## Bi (3d3/2, for Bi)
Experimental results
core-level binding energy: 2688 eV